composition, source, work function [eV]
Ag (electrode layer), measured, 4.6
Pt, measured, 5.48
"SiC (hexagonal, 300 K)", measured, 4.4
Ag, measured, 4.6
Ca (mean of several measurements), measured, 2.76
"Th (Richardson work function, not temperature-corrected)", measured, 3.35
Pt (before cesium adsorption), measured, 5.6
MoS2, measured, 3.9
Au, measured, 5.21
Ba, measured, 2.55
"Ni (film, pure film before Cu addition)", measured, 4.94
Pd, measured, 5.07
"GaAs (F-43m, zincblende)", measured, 4.35
Ce (fcc), measured, 2.84
MnTe (film), measured, 5.14
"Cu ((111) face, fcc)", measured, 5.15